formula & method & unit cell \\
\hline
Sr10(PO4)6CO3 (P63/m, apatite) & experiment & a = 9.88 Å, c = 7.24 Å \\
AlMn3C (Pm-3m, E2_1) & experiment & a = 3.87 Å \\
Mg2Si (Fm-3m, β, precipitate in Al alloy) & experiment & a = 6.35 Å \\
La0.5Ca0.5MnO3 (GdFeO3 type, Pnma setting) & experiment & a = 5.42 Å, b = 7.64 Å, c = 5.43 Å \\